formula	density (experimental) [g/cm³]
UO2 (face-centred cubic, theoretical density)	11
NaCa2Al5Si5O20(H2O)6 (thomsonite)	2.3
Fe0.942Si0.058 (nominal 3% Si by weight, grain-oriented)	7.7
MgSO4(H2O)7 (epsomite, specific gravity)	1.7
InCl (α (red, orthorhombic))	4.1
Au0.561Ag0.439	15
K2Sn2S5 (monoclinic)	3.3
Si (Si-III (gamma), cubic, metastable, after pressure release)	2.6
ZnS (F-43m, sphalerite, approximate specific gravity of mineral)	4
Ba(NO2)2(H2O) (hexagonal)	3.2
V3B4	5.4
NiSO4(H2O)7 (P212121, morenosite, calculated from lattice constants)	1.9
NH4Fe(SO4)2(H2O)12 (cubic alum)	1.7
SiO2 (amorphous, lechatelierite, listed as specific gravity)	2.2
B (β-rhombohedral, grown with N2, under 0.2 wt% N)	2.3
In (I4/mmm, tetragonal, A6)	7.3
Se (β, monoclinic (A23))	4.4
Ca2SiO3(OH)2 (hillebrandite)	2.7
Al2SiO5 (Pnma, sillimanite, printed as specific gravity)	3.2
MgI2(H2O)8	2.1
Fe (electrolytic iron)	7.9
MgCO3 (given as specific gravity)	3
B4C (icosahedral)	2.5
CdSnSCl2 (orthorhombic, calculated from X-ray cell)	4.5